| formula | Curie temperature [K], experimental |
|---|---|
| CuCr2Se4 | 434 |
| FeCr2S4 (Fd-3m, spinel, ferrimagnetic ordering) | 195 |